Reported measurements

Researchers measured Na3PO4 and found that its melting point is 1510 °C. When POF3 (triple point, 778 Torr) is measured, the melting point is -39.3 °C. Researchers measured Bi2Se3 and found that its melting point is 706 °C. Researchers measured Hf and found that its melting point is 2226 °C. When Na2S2O3(H2O)5 is measured, the melting point is 50 °C. Researchers measured BBr3 and found that its melting point is -45 °C. When Rb is measured, the melting point is 39.6 °C. When DyCl3 is measured, the melting point is 655 °C. When ThN (Fm-3m, rock salt) is measured, the melting point is 2820 °C. Researchers measured SO2Cl2 and found that its melting point is -54 °C. When Cs2BaCl4 (α) is measured, the melting point is 570 °C. Researchers measured Cu2MnSnSe4 (tetragonal, congruent) and found that its melting point is 725 °C.